Task: give the experimental result for RbH2PO4 (I-42d, tetragonal, for P-O, 298 K).
Answer: bond length 1.541 Å